| compound | Curie-Weiss temperature [K], lab-measured |
|---|---|
| CsMn4Cl9 | -40 |
| Fe4(Fe(CN)6)3 (insoluble Prussian blue, water content not determined, 200 to 300 K) | 14.7 |
| EuOs4Sb12 (Im-3, filled skutterudite) | 8 |
| FeF3 (amorphous, film, from high-temperature susceptibility) | -486 |
| Cd0.2Mn2.8O4 | -470 |
| Fe0.05Au0.95 (approximate, spin-glass alloy) | 1.5 |
| Yb0.89Fe4Sb12 (Im-3, filled skutterudite) | 31.9 |
| Cr11Ge19 (Mn11Si19 type) | 170 |
| CeRh3B2 | -370 |
| GdPt2 | 32 |
| EuCd5 (P6/mmm, CaCu5 type) | 6 |
| MnTiO3 (R-3, trigonal) | -219 |
| Pd0.9465Mn0.0535 (polycrystal, fit up to 40 K) | 2.5 |
| La1.85Sr0.15Cu0.875Ni0.125O4 (tetragonal, fit 20-300 K with temperature-independent term) | -9 |
| Ce3Al11 (La3Al11 type) | -25 |
| UIr2Zn20 | -85.8 |
| Ho0.95Y0.05Rh2Si2 (Curie-Weiss fit above 50 K, along [110]) | -7.6 |
| Fe4SiO5(OH)4 (cronstedtite) | 18 |
| Mn0.50Rh0.50 | -93 |
| CeP | 3.6 |
| DyAl3 | -51 |
| MnTe2 | -520 |
| DyMn2Ge2 | 100 |
| Nd (α, fit 145-300 K) | -16 |